Experimental results

Mn (film, body-centered tetragonal, epitaxial on Fe(001), in-plane set by substrate) | measured | unit cell a = 2.87 Å
Zn3Pb3TeV2O14 (cheremnykhite, orthorhombic) | measured | unit cell a = 8.58 Å, b = 14.86 Å, c = 5.18 Å
Na2SO3 (P-3) | measured | unit cell a = 5.46 Å, c = 6.17 Å
Ba(Eu0.5Pa0.5)O3 (Fm-3m, (NH4)3FeF6 type ordered perovskite) | measured | unit cell a = 8.78 Å
BiOCl (P4/nmm, bismoclite) | measured | unit cell a = 3.89 Å, c = 7.37 Å
Sr (Im-3m, bcc, high-temperature phase, above 557 C) | measured | unit cell a = 4.84 Å
Al6MgON6 (hexagonal) | measured | unit cell a = 3 Å, c = 5.33 Å
UInPd (P-62m, Fe2P type) | measured | unit cell c = 4.09 Å
NbBr5 (powder, orthorhombic) | measured | unit cell a = 6.12 Å
GeSe2(PbTe)2 (α, triclinic) | measured | unit cell a = 6.2 Å, b = 3.81 Å, c = 3.65 Å
Na3Al16(SO4)2(PO4)10(OH)17(H2O)20 (peisleyite) | measured | unit cell a = 13.31 Å, b = 12.62 Å, c = 23.15 Å
BiPO4 (CePO4 type (hexagonal)) | measured | unit cell a = 6.97 Å, c = 6.47 Å